Laboratory data

Q: What Schottky barrier for electrons has been measured for ZnO ((0001) face, low-defect crystal, oxygen plasma cleaned in vacuum, ideality factor 1.2, with Au)?
A: 1.2 eV.

Q: What Schottky barrier for electrons has been measured for GaN (film, unintentionally doped n-type, HVPE, with Au)?
A: 0.844 eV.

Q: What Schottky barrier for electrons has been measured for BaHf0.5Ti0.5O3 (film, with TiN)?
A: 0.6 eV.

Q: What Schottky barrier for electrons has been measured for GaAs (n-type, with Al)?
A: 0.93 eV.

Q: What Schottky barrier for electrons has been measured for SiC (P63mc, film, (0001) face, 4H, n-type, as deposited, with Ti)?
A: 1.27 eV.

Task: give the experimental result for Si (n-type Si, polycrystalline metal, with NiSi2).
Answer: Schottky barrier for electrons 0.65 eV

Task: give the experimental result for Si ((111) face, n-type, epitaxial single-crystal CoSi2, with CoSi2).
Answer: Schottky barrier for electrons 0.64 eV

Q: What Schottky barrier for electrons has been measured for GaAs (n-type, HCl:H2O cleaned, contact annealed at 350 C, with Al)?
A: 0.88 eV.

Task: give the experimental result for Ge ((100) face, n-type, apparent barrier, ideality factor 1.49, with NiGe).
Answer: Schottky barrier for electrons 0.5 eV

Q: What Schottky barrier for electrons has been measured for Si (n-type, with Pt2Si)?
A: 0.85 eV.

Task: give the experimental result for Si ((100) face, collector diode of spin-valve transistor, with Cu, 290 K).
Answer: Schottky barrier for electrons 0.69 eV

Task: give the experimental result for CdTe ((001) face, n-type, laterally homogeneous, image-force lowering not corrected, with Au).
Answer: Schottky barrier for electrons 1.01 eV